Values from experiment

In the laboratory, InP (F-43m, (100) face, zincblende, 298 K) shows a Young's modulus of 102 GPa.
In the laboratory, Al2O3 (R-3c, sapphire, along [0001]) shows a Young's modulus of 461 GPa.
According to lab measurements, SiC (ceramic, dense, single-phase, 298 K) has a Young's modulus of 480 GPa.
According to lab measurements, SiO2 (amorphous, fibres) has a Young's modulus of 73 GPa.
According to lab measurements, YbF3 has a Young's modulus of 76 GPa.
In the laboratory, Be (at 273 or 293 K) shows a Young's modulus of 300 GPa.
According to lab measurements, SnTe (Fm-3m, 4.5e+20 carriers per cm³, NaCl type, along [111], 298 K) has a Young's modulus of 28 GPa.
In the laboratory, Ca shows a Young's modulus of 20 GPa.
According to lab measurements, KAl2(AlSi3O10)(OH)2 (muscovite, average value, 298 K) has a Young's modulus of 57 GPa.
In the laboratory, Ni (293 K) shows a Young's modulus of 196 GPa.
In the laboratory, Si (film, LPCVD polysilicon, approximate average of scattered values) shows a Young's modulus of 160 GPa.
According to lab measurements, WSi2 has a Young's modulus of 468 GPa.
According to lab measurements, SiO2 (amorphous, vitreous silica) has a Young's modulus of 71 GPa.
According to lab measurements, SiC (ceramic, mixed 4H/6H, powder with 0.22 wt% O, 3.19 g/cm3) has a Young's modulus of 440 GPa.
In the laboratory, Al2O3 (ceramic, 99.6% alumina) shows a Young's modulus of 360 GPa.
In the laboratory, Al2O3 (ceramic, commercial AD-998 alumina, specific gravity 3.82, not fully dense) shows a Young's modulus of 345 GPa.
In the laboratory, MgAl2O4 (Fd-3m, spinel, average value, 298 K) shows a Young's modulus of 284 GPa.
According to lab measurements, GaSb (F-43m, zincblende, on (111) plane, along in (111) plane) has a Young's modulus of 89 GPa.
In the laboratory, NaBr (Fm-3m, rock salt, along [111]) shows a Young's modulus of 25 GPa.
In the laboratory, MoSi2 (ceramic, 0 to 5% porosity, 294 K) shows a Young's modulus of 345 GPa.
In the laboratory, Gd2O3 (ceramic, containing about 2% Tb, sintered at 1500 C) shows a Young's modulus of 124 GPa.
According to lab measurements, SiO2 (amorphous, film, plasma-enhanced CVD from TEOS) has a Young's modulus of 60 GPa.
According to lab measurements, TiC has a Young's modulus of 455 GPa.
According to lab measurements, Al (cubic, 298 K) has a Young's modulus of 70 GPa.